K2S3O6 (Pnma, at 589 nm, K5_1 type, middle principal value) | experimental | refractive index 1.6
PbFe3H(AsO4)2(OH)6 (at 589 nm, in the basal plane) | experimental | refractive index 2
CaAl12O19 (at 589 nm, in the basal plane) | experimental | refractive index 1.8
Li2BeF4 (R-3, willemite type, in the basal plane) | experimental | refractive index 1.3